compound, source, unit cell
PbCrO4 (monoclinic), lab-measured, "a = 7.114 Å, b = 7.415 Å, c = 6.814 Å"
"Fe53V47 (P42/mnm, sigma)", lab-measured, a = 8.937 Å
"Mn0.637Mo0.363 (P42/mnm, σ)", lab-measured, "a = 9.1 Å, c = 4.74 Å"
"KCaF3 (powder, monoclinic perovskite type)", lab-measured, a = 8.82 Å
Na0.6NbS2 (Na content approximate), lab-measured, a = 3.363 Å
"Gd2Co14B (P42/mnm, tetragonal, 298 K)", lab-measured, c = 11.779 Å
"GeSe0.5Te0.5 (cubic, 895 K)", lab-measured, a = 5.889 Å
Zn2SnO4 (spinel type), lab-measured, a = 8.665 Å
"Tl1.1Ba2Ca1.8Cu3.0O9.7 (P4/mmm, tetragonal Tl-1223)", lab-measured, "a = 3.843 Å, c = 15.871 Å"
"U (α, orthorhombic, 298 K)", lab-measured, "a = 2.854 Å, b = 5.87 Å, c = 4.955 Å"
Mg3Si4O10(OH)2 (talc), lab-measured, "a = 5.29 Å, b = 9.173 Å, c = 9.46 Å"
MoO2, lab-measured, "a = 5.584 Å, b = 4.842 Å, c = 5.517 Å"
Cs4Th(NCS)8(H2O)2 (monoclinic), lab-measured, b = 13.696 Å
"Co4Ge6Se6 (film, cubic)", lab-measured, a = 8.3 Å
"Cu5FeS4 (powder, high-temperature cubic bornite, high-temperature form)", lab-measured, a = 5.47 Å
"Co2MnGe (Fm-3m, L21, 298 K)", lab-measured, a = 5.743 Å
"Nb0.6Rh0.4 (P42/mnm, sigma, about 40 at.% Rh, quenched from 1000 C)", lab-measured, "a = 9.774 Å, c = 5.054 Å"
"SrPt4Ge12 (Im-3, filled skutterudite)", lab-measured, a = 8.651 Å
InMnO3 (hexagonal), lab-measured, "a = 5.891 Å, c = 11.48 Å"
"CuMnGaO4 (Fd-3m, spinel)", lab-measured, a = 8.365 Å
"ZnGeN2 (P63mc, film, wurtzite)", lab-measured, "a = 3.199 Å, c = 5.187 Å"
"CdEr (Pm-3m, CsCl type, 298 K)", lab-measured, a = 3.685 Å
"WCl6 (R-3, α)", lab-measured, "a = 6.088 Å, c = 16.68 Å"
NH4MnFeF6 (NH4MnFeF6 type), lab-measured, "a = 7.844 Å, b = 12.819 Å, c = 10.582 Å"